Reported measurements

CuGa0.75In0.25Se2 (film, chalcopyrite, sphalerite subcell, spray-pyrolysed) by measurement -> unit cell a = 5.7 Å
Ti3Al (P63/mmc, DO19) by measurement -> unit cell a = 5.77 Å, c = 4.62 Å
Cu3Ba8In4N5 (orthorhombic) by measurement -> unit cell a = 4.078 Å, b = 12.588 Å, c = 19.804 Å
AlN (hexagonal, 611 K) by measurement -> unit cell a = 3.116 Å, c = 4.986 Å